Experimental results

AgCrO2 by measurement -> magnetic order antiferromagnetic
CaCu3Fe2Os2O12 (A- and B-site-ordered perovskite) by measurement -> magnetic order ferrimagnetic
La0.67Sr0.22Ba0.11MnO3 by measurement -> magnetic order ferromagnetic
FeF3 (FeF3 type, hexagonal) by measurement -> magnetic order antiferromagnetic
TmNi2B2C (incommensurate) by measurement -> magnetic order antiferromagnetic
RbFeF4 (powder, β, 4.2 K) by measurement -> magnetic order antiferromagnetic
Ba2Cu3O4Cl2 (I4/mmm, with small spontaneous magnetisation in basal plane) by measurement -> magnetic order antiferromagnetic
GdBa2Cu3O6.9 (rare-earth sublattice, oxygen-rich) by measurement -> magnetic order antiferromagnetic
SmRu4P12 (Im-3, filled skutterudite) by measurement -> magnetic order antiferromagnetic
Ho (helical antiferromagnetic at higher temperature) by measurement -> magnetic order ferromagnetic
CeB2C2 by measurement -> magnetic order antiferromagnetic
DyCoFe3B by measurement -> magnetic order ferrimagnetic
LiFePO4 (olivine) by measurement -> magnetic order antiferromagnetic
ErCrO3 (below 9.7 K spin reorientation; canted weak ferromagnetic above) by measurement -> magnetic order antiferromagnetic
NpFe2Ge2 (I4/mmm, ThCr2Si2 type) by measurement -> magnetic order antiferromagnetic
Ba0.2La0.8CoO3 by measurement -> magnetic order ferromagnetic
ErCrO3 (Pnma, perovskite-type, low temperature; G-mode Fe or Cr spins, C-mode Er spins) by measurement -> magnetic order antiferromagnetic
Cr3S4 (monoclinic defect NiAs-Cd(OH)2 type) by measurement -> magnetic order antiferromagnetic
CsMn0.6Ni0.4F3 by measurement -> magnetic order ferrimagnetic
Fe4(Fe(CN)6)3 (insoluble Prussian blue) by measurement -> magnetic order ferromagnetic
TiOF (P42/mnm, rutile) by measurement -> magnetic order antiferromagnetic
FeSiO3 (orthoferrosilite) by measurement -> magnetic order antiferromagnetic
(Fe0.70Mn0.30)75P16B6Al3 (amorphous) by measurement -> magnetic order ferromagnetic
HoRh4B4 (moments along c) by measurement -> magnetic order ferromagnetic